{"formula": "Pb2OF2 (tetragonal)", "source": "measured", "density [g/cm³]": 8.2}
{"formula": "Bi2O3 (P21/c, α, directly measured density)", "source": "measured", "density [g/cm³]": 9.2}